Laboratory data

Experiments find that MnF2 (body-centred tetragonal) has a Néel temperature of 67 K. Experiments find that KCuF3 (polytype d) has a Néel temperature of 22 K. Experiment gives ErAlGa (P6/mmm, AlB2 type) a Néel temperature of 2.8 K. Experiment gives CoCl2 (heat capacity anomaly peak) a Néel temperature of 24.91 K. Experiments find that FeS (P63/mmc, NiAs type, approximate) has a Néel temperature of 600 K. Experiment gives GdOs2Si2 a Néel temperature of 26 K. Experiments find that DySb has a Néel temperature of 9 K. Experiments find that CeAu2Ge2 has a Néel temperature of 16 K. Experiments find that GdSb (Fm-3m, rocksalt) has a Néel temperature of 22.8 K. Experiment gives DyFeO3 (Fe sublattice ordering) a Néel temperature of 645 K. Experiment gives TbVO3 (distorted perovskite, V sublattice, onset of weak ferromagnetism) a Néel temperature of 112 K. Experiments find that Gd2Cl3 (approximate, from tiny specific heat anomaly) has a Néel temperature of 23 K. Experiment gives FeSn (P6/mmm, B35) a Néel temperature of 370 K. Experiments find that FeBO3 (approximate) has a Néel temperature of 348 K. Experiments find that FeSO4 (approximate) has a Néel temperature of 22 K. Experiment gives Cr0.9624Fe0.0376 a Néel temperature of 261 K. Experiments find that GdP (Fm-3m, NaCl type) has a Néel temperature of 15 K. Experiment gives ZnCr2Se4 (cubic, screw (helical) magnetic structure) a Néel temperature of 20 K. Experiment gives CaFe3Si2O8(OH) (P21/c, ilvaite, monoclinic, ordering of Fe(A) sites; Fe(B) sites order at lower temperature) a Néel temperature of 123 K. Experiment gives FeCO3 (siderite) a Néel temperature of 40 K. Experiment gives GdS a Néel temperature of 45 K. Experiments find that UNi2Ge2 (I4/mmm, ThCr2Si2 type) has a Néel temperature of 77 K. Experiment gives NiF2 (rutile) a Néel temperature of 73 K. Experiments find that K2NiF4 has a Néel temperature of 97.23 K.